Measured properties

Experiment gives Si3N4 (ceramic, hot pressed, porosity below 1%, 298 K) a Young's modulus of 250 GPa.
Experiment gives Al2O3 (R-3c, alpha, ruby, 0.75% Cr2O3, 773 K) a Young's modulus of 341 GPa.